Reported measurements

Cr (at 4762 nm) by measurement -> refractive index 3.8